Measured properties

Q: What Debye temperature has been measured for LaMnO3?
A: 302 K.